compound & method & magnetic order \\
\hline
LiCoPO4 & experiment & antiferromagnetic \\